Values from experiment

InAs (zincblende, 300 K) | measured | elastic constant C11 83.3 GPa